Reported measurements

As measured, Ti (α, 298 K) is found to have a standard entropy of 31 J/(mol K).

CdSeO3 (298 K) was studied experimentally, and its standard entropy equals 138 J/(mol K).

Li3N (hexagonal, 298 K) was studied experimentally, and its standard entropy equals 63 J/(mol K).

As measured, Rh (300 K) is found to have a standard entropy of 32 J/(mol K).

As measured, NH4Br (cubic, 298 K) is found to have a standard entropy of 113 J/(mol K).

Tl (hexagonal, 298 K) was studied experimentally, and its standard entropy equals 64 J/(mol K).

As measured, Ni3C (hexagonal, 298 K) is found to have a standard entropy of 106 J/(mol K).

TiBr2 (298 K) was studied experimentally, and its standard entropy equals 120 J/(mol K).

As measured, Co2SiO4 (olivine, 298.15 K) is found to have a standard entropy of 143 J/(mol K).

As measured, FeCl3(H2O)6 (monoclinic) is found to have a standard entropy of 352 J/(mol K).

As measured, Zn (298 K) is found to have a standard entropy of 42 J/(mol K).

RbI (cubic, 298 K) was studied experimentally, and its standard entropy equals 118 J/(mol K).